Reported measurements

MgF2 (at 632 nm) was studied experimentally, and its refractive index equals 1.37. As measured, SnO2 (film, spray-deposited) is found to have a refractive index of 2.2. YVO4 (at 1064 nm, doped with 1 at.% Nd, in the basal plane, 298 K) was studied experimentally, and its refractive index equals 1.958. Rb2Cu(SO4)2(H2O)6 (at 431 nm, greatest principal value) was studied experimentally, and its refractive index equals 1.5139. CaCu(UO2)(PO4)2(H2O)4 (C2/m, at 589 nm, ulrichite, middle principal value) was studied experimentally, and its refractive index equals 1.634. SiO2 (at 589 nm, low quartz (trigonal), along c) was studied experimentally, and its refractive index equals 1.553. SiO2 (quartz, terahertz range, 0.29-6 THz, in the basal plane) was studied experimentally, and its refractive index equals 2.1. As measured, KMg3(AlSi3O10)(OH)2 (at 589 nm, phlogopite, mineral) is found to have a refractive index of 1.56.